composition	formation enthalpy (experimental) [kJ/mol]
P4S10 (from red phosphorus)	-275
MnBr2 (P-3m1, C6, 298.15 K)	-385.8
CrN (298 K)	-123
AlO(OH) (Cmcm, boehmite, 298.15 K)	-985.3
MgI2 (298 K)	-363.8
PdO (298 K)	-115.56
Bi2Se3 (298.15 K)	-145.5
CrCl2 (298 K)	-395
(NH4)2CrO4 (298 K)	-1152
HgCN2 (298 K)	276
LiH (Fm-3m, NaCl type, 298 K)	-91.2
Na2MoO4 (298 K)	-1468.1